Laboratory data

- In0.914Pb0.086 (194 K): thermal conductivity (measured) 41 W/(m K)
- Pt (373 K): thermal conductivity (measured) 72.4 W/(m K)
- IrSb3 (Im-3, skutterudite, lattice part, approximate, 298 K): thermal conductivity (measured) 16 W/(m K)
- Ru (total, at twice the Debye temperature): thermal conductivity (measured) 100 W/(m K)
- SrZr0.8Gd0.2O2.9 (perovskite, 1473 K): thermal conductivity (measured) 2.45 W/(m K)
- Al (573 K): thermal conductivity (measured) 233 W/(m K)
- BaF2 (cubic, 286 K): thermal conductivity (measured) 11.7 W/(m K)
- TiN0.83 (100 K): thermal conductivity (measured) 7.53 W/(m K)
- Y (hexagonal): thermal conductivity (measured) 17.2 W/(m K)
- ZnSe (F-43m, zincblende, Fe2+-doped laser material, 300 K): thermal conductivity (measured) 18 W/(m K)
- Sc (300 K): thermal conductivity (measured) 15.8 W/(m K)
- C (monolayer, graphene, suspended single layer, in the basal plane, 325 K): thermal conductivity (measured) 1800 W/(m K)
- W (fiber, 298 K): thermal conductivity (measured) 168 W/(m K)
- Si0.7Ge0.3 (undoped, large-grained or single crystal, 298 K): thermal conductivity (measured) 8.2 W/(m K)
- Pb (76 K): thermal conductivity (measured) 40 W/(m K)
- Ni (film, electron-beam evaporated condensate, through thickness, from measured diffusivity): thermal conductivity (measured) 82.72 W/(m K)
- Pt (500 K): thermal conductivity (measured) 72.2 W/(m K)
- Si3N4 (ceramic, β, textured tape-cast, z direction of sheet, 0.5 mol% Y2O3 + 0.5 mol% Nd2O3 additives, along z): thermal conductivity (measured) 72 W/(m K)
- Tc (high purity, 295 K): thermal conductivity (measured) 50.2 W/(m K)
- LiIO3 (in the basal plane, 300 K): thermal conductivity (measured) 1.27 W/(m K)
- Re (P63/mmc, hcp (A3), 273 to 373 K): thermal conductivity (measured) 46.4 W/(m K)
- CaCO3 (R-3c, calcite, along c, 300 K): thermal conductivity (measured) 5.4 W/(m K)
- W (1111 K): thermal conductivity (measured) 121 W/(m K)
- Pt (approximate value, 294 K): thermal conductivity (measured) 71 W/(m K)